Measured properties

- SiO2 (tridymite, specific gravity of mineral): density (experimental) 2.3 g/cm³
- Si (Fd-3m, diamond cubic, 1300 K): density (experimental) 2.3 g/cm³
- Mg(BH4)2 (P6122, α): density (experimental) 0.78 g/cm³
- MgSO4(H2O)7: density (experimental) 1.7 g/cm³